{"formula": "Cu3Pt (cP4)", "source": "experimental", "unit cell": "a = 3.68 Å"}
{"formula": "CrO(OH) (R-3m, powder, α, rhombohedral)", "source": "experimental", "unit cell": "a = 2.98 Å, c = 13.37 Å"}
{"formula": "Mn (γ, cF4, phase stable above 1095 C)", "source": "experimental", "unit cell": "a = 3.86 Å"}
{"formula": "Ni(ClO4)2(H2O)6 (H4_11 type)", "source": "experimental", "unit cell": "a = 15.49 Å, c = 5.18 Å"}
{"formula": "Mn2.1Mg0.3Al0.6O4 (I41/amd, tetragonal spinel)", "source": "experimental", "unit cell": "c = 9.1 Å"}
{"formula": "ThN1.23H (fcc)", "source": "experimental", "unit cell": "a = 5.61 Å"}
{"formula": "Mg2Si", "source": "experimental", "unit cell": "a = 6.35 Å"}
{"formula": "CaAl2SiO6 (tschermakite, diopside type)", "source": "experimental", "unit cell": "a = 9.62 Å, b = 8.66 Å, c = 5.27 Å"}
{"formula": "Mn3(Co(CN)6)2(H2O)13 (Fm-3m)", "source": "experimental", "unit cell": "a = 10.42 Å"}
{"formula": "H2O (P41212, ice IX, 110 K)", "source": "experimental", "unit cell": "a = 6.73 Å, c = 6.83 Å"}
{"formula": "Na2Ta3Se6 (powder, KTaS2 type)", "source": "experimental", "unit cell": "a = 3.46 Å, c = 15.4 Å"}
{"formula": "PbO (red tetragonal)", "source": "experimental", "unit cell": "c = 5.02 Å"}
{"formula": "NiFe2O4 (spinel)", "source": "experimental", "unit cell": "a = 8.34 Å"}
{"formula": "Ba2TiSi2O8 (P4bm, ceramic, fresnoite, 298 K)", "source": "experimental", "unit cell": "a = 8.54 Å, c = 5.22 Å"}
{"formula": "Ru0.5W0.5 (P42/mnm, sigma)", "source": "experimental", "unit cell": "a = 9.63 Å, c = 5.01 Å"}
{"formula": "PtS2 (CdI2 type)", "source": "experimental", "unit cell": "a = 3.54 Å, c = 5.03 Å"}
{"formula": "Al2O3 (γ)", "source": "experimental", "unit cell": "a = 7.9 Å"}
{"formula": "BaC2 (I4/mmm, CaC2 type, tetragonal)", "source": "experimental", "unit cell": "a = 4.4 Å, c = 7.06 Å"}
{"formula": "NiTe2 (melonite, cadmium iodide type)", "source": "experimental", "unit cell": "a = 3.87 Å, c = 5.31 Å"}
{"formula": "U6Co (I4/mcm, U6Mn type)", "source": "experimental", "unit cell": "a = 10.36 Å, c = 5.21 Å"}
{"formula": "KMnF3 (cubic perovskite)", "source": "experimental", "unit cell": "a = 4.18 Å"}
{"formula": "Cu(UO2)2(AsO4)2(H2O)8 (P42/n, metazeunerite)", "source": "experimental", "unit cell": "a = 7.1 Å, c = 17.42 Å"}
{"formula": "Rh (polycrystal, 298 K)", "source": "experimental", "unit cell": "a = 3.8 Å"}
{"formula": "Ca0.922Sr0.078C2O4(H2O) (powder, whewellite)", "source": "experimental", "unit cell": "a = 6.3 Å, b = 14.62 Å, c = 10.15 Å"}